Measured properties

Ge (Fd-3m, at 2000 nm, diamond cubic, 300 K) by measurement -> refractive index 4.1081
MgO (at 3.23052e+06 nm, at 92.8 GHz) by measurement -> refractive index 3.132
KAlSi3O8 (at 589 nm, orthoclase, yellow variety, least principal value) by measurement -> refractive index 1.522
LiF (at 82.11 nm) by measurement -> refractive index 1.08
C (Fd-3m, diamond, IR window material) by measurement -> refractive index 2.38
(NH4)2HPO4 (at 589 nm, monoclinic) by measurement -> refractive index 1.53
KMgClSO4(H2O)3 (at 589 nm, kainite, middle principal value) by measurement -> refractive index 1.506
CaSiO3 (film, at 440 nm) by measurement -> refractive index 1.71
Y3Al5O12 (ceramic, at 581 nm, 1.0 at% Nd-doped, transparent ceramic) by measurement -> refractive index 1.837
YF3 (film, at 248 nm) by measurement -> refractive index 1.54
SiO2 (amorphous, at 3500 nm, fused quartz, 297 K) by measurement -> refractive index 1.406
BaTiO3 (at 514 nm, in the basal plane) by measurement -> refractive index 2.49
LiNbO3 (at 3051.48 nm, grown from congruent melt, Li/Nb = 0.946, along c, 297.5 K) by measurement -> refractive index 2.0946
Mn2SiO4 (at 589 nm, tephroite, middle principal value) by measurement -> refractive index 1.807
Ca2MgSi2O7 (P-421m, at 589 nm, åkermanite, synthetic, along c) by measurement -> refractive index 1.641
GaP (at 5000 nm) by measurement -> refractive index 3.004
Ge (at 10000 nm) by measurement -> refractive index 4
Mg(UO2)2(PO4)2(H2O)10 (P21/c, at 589 nm, saleeite, least principal value) by measurement -> refractive index 1.559
LiAlSi2O6 (at 589 nm, β-spodumene, in the basal plane) by measurement -> refractive index 1.516
Fe2(SO4)3(H2O)6 (at 589 nm, lausenite, artificial crystals, middle principal value) by measurement -> refractive index 1.635
ZrSiO4 (I41/amd, at 589 nm, zircon, depends strongly on impurities, least principal value) by measurement -> refractive index 1.92
Ni(ClO4)2(H2O)6 (white light, in the basal plane) by measurement -> refractive index 1.518
Mg2Ge by measurement -> refractive index 3.73
BeO (at 630 nm, along c, 295.55 K) by measurement -> refractive index 1.7323
PbSO4 (at 690.7 nm, anglesite, middle principal value, 291 K) by measurement -> refractive index 1.8723
Na2Si2O5 (at 589 nm, natrosilite, middle principal value) by measurement -> refractive index 1.517
(NH4)2B10O16(H2O)5 (at 589 nm, ammonioborite, middle principal value) by measurement -> refractive index 1.487
CaV2O6(H2O)4 (at 589 nm, rossite, greatest principal value) by measurement -> refractive index 1.84
BaCa4Si15O35(H2O)11 (at 589 nm, macdonaldite, middle principal value) by measurement -> refractive index 1.524
CuAs2O4 (at 589 nm, trippkeite, natural mineral, along c) by measurement -> refractive index 2.12
FeSi2 (film, at 619.9 nm, defect CsCl, metallic phase, epitaxial on Si) by measurement -> refractive index 3.373
SiO2 (at 630 nm, uniaxial crystal, along c) by measurement -> refractive index 1.555